HfO2 (Fm-3m, fluorite) by measurement -> melting point 2780 °C
Eu by measurement -> melting point 820 °C
Mg2SiO4 (Pnma, forsterite) by measurement -> melting point 1890 °C
TlGeSe3 (incongruent) by measurement -> melting point 440 °C
PuI3 (orthorhombic) by measurement -> melting point 777 °C
ZrF4 (monoclinic) by measurement -> melting point 932 °C
Zn(NO3)2(H2O)6 by measurement -> melting point 36.2 °C
YB66 by measurement -> melting point 2100 °C
FeCl3 (hexagonal) by measurement -> melting point 307.6 °C
K7.2Dy3.6(SO4)9 (congruent) by measurement -> melting point 1060 °C
Li2CrO4 by measurement -> melting point 485 °C
B (R-3m, β-rhombohedral) by measurement -> melting point 2092 °C